Experimental results

Experiment gives Ge (p-type, electron irradiated, approximate, for In, 220 to 270 K) an interstitial migration energy of 0.7 eV. Experiment gives Ni (average of experimental values, for Ni) an interstitial migration energy of 0.1 eV.